Measured properties

When Mg2Al4SiO10 (sapphirine, 298 K) is measured, the monoclinic angle β is 125.33 °.
When Fe6(PO4)4(OH)5(H2O)6 (beraunite) is measured, the monoclinic angle β is 93.62 °.
When Al11Co4 (monoclinic Al11Co4) is measured, the monoclinic angle β is 107.88 °.
When NbSe3 is measured, the monoclinic angle β is 109 °.
Researchers measured Ca2Al4Si4O15(OH)2(H2O)4 (partheite) and found that its monoclinic angle β is 91.55 °.
When MgYSi2O5N (diopside type pyroxene) is measured, the monoclinic angle β is 105.63 °.
When MgBr2(H2O)6 (monoclinic) is measured, the monoclinic angle β is 93.57 °.
When Fe7.6Ni0.4O6.35(OH)9.65Cl1.25 (powder, akaganeite) is measured, the monoclinic angle β is 90.24 °.
Researchers measured HfNi0.36S2 and found that its monoclinic angle β is 90 °.
Researchers measured K10P10O30(H2O)4 and found that its monoclinic angle β is 91.27 °.
Researchers measured YNbO4 (powder, M) and found that its monoclinic angle β is 138.44 °.
Researchers measured NaTiSi2O6 (pyroxene, monoclinic, 298 K) and found that its monoclinic angle β is 106.85 °.